Q: What formation enthalpy has been measured for GaSb (cubic, 298 K)?
A: -44 kJ/mol.

Q: What formation enthalpy has been measured for CeO2?
A: -1090 kJ/mol.

Task: give the experimental result for MoCl3.
Answer: formation enthalpy -403 kJ/mol

Task: give the experimental result for CaAl2SiO6 (Ca-Al pyroxene, 298 K).
Answer: formation enthalpy -3300 kJ/mol

Task: give the experimental result for NiCl2(H2O)6 (C2/m, 298 K).
Answer: formation enthalpy -2120 kJ/mol

Task: give the experimental result for Cd(CN)2 (298 K).
Answer: formation enthalpy 162 kJ/mol

Task: give the experimental result for Ca2MgSi2O7 (P-421m, akermanite, 298 K).
Answer: formation enthalpy -3870 kJ/mol

Task: give the experimental result for TaSi2 (298.15 K).
Answer: formation enthalpy -116 kJ/mol

Q: What formation enthalpy has been measured for NaCN (III, 298.15 K)?
A: -91 kJ/mol.

Q: What formation enthalpy has been measured for (UO2)3(AsO4)2 (298 K)?
A: -4690 kJ/mol.

Task: give the experimental result for CdO (298 K).
Answer: formation enthalpy -259 kJ/mol

Task: give the experimental result for FeCl2 (298 K).
Answer: formation enthalpy -342 kJ/mol

Task: give the experimental result for CdSnP2.
Answer: formation enthalpy -90 kJ/mol

Q: What formation enthalpy has been measured for NbSi2 (298 K)?
A: -138 kJ/mol.

Task: give the experimental result for Ca3N2.
Answer: formation enthalpy -429 kJ/mol

Q: What formation enthalpy has been measured for Ti0.935O0.065 (α, 298 K)?
A: -38 kJ/mol.

Task: give the experimental result for Cu2Se (tetragonal, 298 K).
Answer: formation enthalpy -65 kJ/mol

Q: What formation enthalpy has been measured for Ni3Ti (298 K)?
A: -140 kJ/mol.

Q: What formation enthalpy has been measured for NbCl3 (Nb3Cl8 type)?
A: -586 kJ/mol.

Q: What formation enthalpy has been measured for CaO?
A: -628 kJ/mol.

Q: What formation enthalpy has been measured for Mg3La (Fm-3m, DO3)?
A: -52 kJ/mol.

Task: give the experimental result for Cr2N (298 K).
Answer: formation enthalpy -126 kJ/mol

Q: What formation enthalpy has been measured for Li2NpO4 (298.15 K)?
A: -1830 kJ/mol.

Task: give the experimental result for SrBr2(H2O)6 (298 K).
Answer: formation enthalpy -2530 kJ/mol

Task: give the experimental result for MgSe.
Answer: formation enthalpy -273 kJ/mol

Q: What formation enthalpy has been measured for LiB3O5 (orthorhombic, 298 K)?
A: -2340 kJ/mol.

Q: What formation enthalpy has been measured for Mg(NO3)2(H2O)6 (P21/c, 298.15 K)?
A: -2610 kJ/mol.

Task: give the experimental result for Co3O4 (298 K).
Answer: formation enthalpy -891 kJ/mol

Q: What formation enthalpy has been measured for Au2P3 (C2/m, 298 K)?
A: -102 kJ/mol.

Task: give the experimental result for CaSe (powder, recalculated from old calorimetry, sample of doubtful quality, 298.15 K).
Answer: formation enthalpy -383 kJ/mol

Q: What formation enthalpy has been measured for P4O6 (monoclinic, 298 K)?
A: -1640 kJ/mol.

Task: give the experimental result for MnSO4(H2O)7 (monoclinic, 298 K).
Answer: formation enthalpy -3140 kJ/mol